Reported measurements

compound & method & bulk modulus [GPa] \\
\hline
Cu0.518Zn0.482 (from single-crystal elastic constants, 298 K) & experiment & 116.1 \\
Fe2SiO4 (Pnma, fayalite, adiabatic, Hashin-Shtrikman average of single-crystal moduli, 300 K) & experiment & 136.6 \\
Fe (adiabatic, Voigt-Reuss-Hill average, 298 K) & experiment & 172.7 \\
Mg2SiO4 (forsterite, 298 K) & experiment & 129 \\
Ni24.75Co24.75Fe24.75Cr24.75Pd1 (fcc, 3rd-order Birch-Murnaghan fit) & experiment & 190 \\
Zr2.86(N0.88O0.12)4 (I-43d, cubic Th3P4 type, 298 K) & experiment & 219 \\
LiBr (Fm-3m, rocksalt, low-temperature limit) & experiment & 26.3 \\
Be (Reuss value from measured single-crystal elastic constants, 100 K) & experiment & 115.4 \\
In2O3 (Ia-3, cubic bixbyite) & experiment & 192.7 \\
SiO2 (amorphous, adiabatic, 298 K) & experiment & 36.5 \\
Na (isothermal) & experiment & 6.06 \\
CoO (Fm-3m, rock salt, isothermal, Hill average, 303 K) & experiment & 177.68 \\
KAlSi3O8 (microcline, adiabatic, 298 K) & experiment & 55.4 \\
BP (F-43m, zincblende) & experiment & 170 \\
MgSiO3 (low-pressure clinoenstatite, isothermal, 300 K) & experiment & 108.5 \\
CsI (Pm-3m, CsCl structure, Murnaghan fit to 45 kbar) & experiment & 12.47 \\
NbO2 (adiabatic, 298 K) & experiment & 236 \\
Fe3Al2Si3O12 (Ia-3d, almandine, isothermal) & experiment & 175 \\
Ca3Al2(SiO4)3 (Ia-3d, grossular garnet, isothermal, 1300 K) & experiment & 146.2 \\
GdAlO3 & experiment & 203 \\
TaO2F & experiment & 36 \\
FeS2 (Pnnm, marcasite, 298 K) & experiment & 146.5 \\
Ca3Al2(SiO4)3 (Ia-3d, grossular garnet, adiabatic, isotropic average, 1000 K) & experiment & 157.5 \\
TiO2 (P42/mnm, rutile, K' assumed 7) & experiment & 216 \\
K0.7Na0.3AlSi3O8 (hollandite-I (liebermannite), K' fixed at 4, 298 K) & experiment & 214 \\
Nb (Im-3m, bcc, 298 K) & experiment & 170.7 \\
KCl (low-temperature value, taken as 0 K) & experiment & 19.7 \\
SrTiO3 & experiment & 179 \\
NaCl (Fm-3m) & experiment & 25.3 \\
Ca3Cr2Si3O12 (Ia-3d, uvarovite, garnet, adiabatic, 298 K) & experiment & 162 \\
Ni3V2O8 (powder, orthorhombic, kagome staircase, third-order Birch-Murnaghan fit, hydrostatic data to 7.6 GPa, 298 K) & experiment & 139 \\
Al2SiO5 (Pnma, sillimanite, Voigt average of single-crystal stiffnesses) & experiment & 175.1 \\